GdNi2 | measured | Curie temperature 78 K
Ni2MnSb (Fm-3m, L2_1) | measured | Curie temperature 365 K
LaRh6B4 | measured | Curie temperature 6 K
Pd0.9985Fe0.0015 (approximate, disordered solid solution) | measured | Curie temperature 3 K
Eu2Ba6Cu4Ga4Si38 (type-I clathrate) | measured | Curie temperature 4 K
CrO2 (film, polycrystalline) | measured | Curie temperature 391 K
CuCr2O4 (spinel, ferrimagnetic ordering) | measured | Curie temperature 150 K
Mn1.15Fe0.85P0.52Si0.45B0.03 (P-62m, polycrystal, Fe2P type, annealed copper-mould casting, minor Mn3Fe2Si3 phase, thermal hysteresis 10.5 K) | measured | Curie temperature 251 K
Nd3Fe27.0V2.0H4.0 (C2/m, powder) | measured | Curie temperature 554 K
Y3Fe27.4V1.6 (C2/m, powder) | measured | Curie temperature 435 K
SrFe12O19 (M-type hexagonal ferrite) | measured | Curie temperature 723 K
Co0.56Ga0.44 (quenched sample) | measured | Curie temperature 70 K